composition, source, density [g/cm³]
GdC2, lab-measured, 6.9
"Gd2Si2O7 (Pna21, directly measured density)", lab-measured, 5.33
"La13Al12Si18O15N39 (cubic, calculated from X-ray cell)", lab-measured, 4.622
"Tl2Ge2S5 (monoclinic, directly measured density)", lab-measured, 4.96
CaMg(UO2)(CO3)3(H2O)12 (swartzite), lab-measured, 2.3
Tc (hex), lab-measured, 11.5
"K2Cu(SO4)2(H2O)6 (P21/c, cyanochroite)", lab-measured, 2.234
"LaCo5 (P6/mmm, CaCu5 type)", lab-measured, 8
"Pb5Bi18Se32 (monoclinic, calculated from X-ray cell)", lab-measured, 7.78
"SiO2 (coesite, 296 K)", lab-measured, 2.925
"Er2Pb3Sn3S12 (orthorhombic, calculated from X-ray cell)", lab-measured, 6.262
"Si3N4 (P63/m, β, calculated from lattice constants)", lab-measured, 3.187
"SiO2 (amorphous, 298 K)", lab-measured, 2.196
VN (face-centred cubic), lab-measured, 6.1
"EuCl2 (Pnma, PbCl2 type, 298 K)", lab-measured, 4.871
Pd (wrought metal), lab-measured, 12.02
SiC (whiskers and platelets), lab-measured, 3.2
"MgAl2O4 (spinel, specific gravity)", lab-measured, 3.6
"Ca0.5Si10.5Al1.5O0.5N15.5 (P31c, α'-sialon (α-Si3N4 type), observed density)", lab-measured, 3.16
"Al2O3 (R-3c, corundum, ruby and sapphire)", lab-measured, 4
Ba(UO2)2(PO4)2(H2O)6 (metauranocircite), lab-measured, 4
"Y1.34Gd0.6Eu0.06O3 (ceramic, Pr-doped)", lab-measured, 5.92
CaC2, lab-measured, 2.3
"KCa4FSi8O20(H2O)8 (P4/mnc, apophyllite)", lab-measured, 2.3
LiN3 (monoclinic), lab-measured, 1.83
"Mn5(VO4)2(OH)4 (C2/m, reppiaite)", lab-measured, 3.91
ZrSi0.66As0.34Te (tetragonal), lab-measured, 6.484
"Ca2Ba(CO3)2F2 (Cmcm, podlesnoite)", lab-measured, 3.62
Er2S3, lab-measured, 6.21
BaFeSi4O10 (gillespite), lab-measured, 3.4
"Ag3SbS3 (pyrargyrite, specific gravity, rounded)", lab-measured, 5.8
VB (specific gravity), lab-measured, 5.6